Values from experiment

- AlAs (F-43m, zincblende, 300 K): refractive index (experimental) 3.1
- BaCdCl4(H2O)4 (at 589 nm, middle principal value, 298 K): refractive index (experimental) 1.651
- CaCO3 (R-3c, at 200 nm, calcite, relative to air, along c, 293 K): refractive index (experimental) 1.5765
- ZrSiO4 (at 589 nm, zircon, in the basal plane): refractive index (experimental) 1.96